Reported measurements

Q: What unit cell has been measured for U3Si (body-centred tetragonal)?
A: a = 6.029 Å, c = 8.696 Å.

Q: What unit cell has been measured for (NH4)2SO4 (mascagnite, arcanite type)?
A: a = 7.782 Å, b = 5.993 Å, c = 10.636 Å.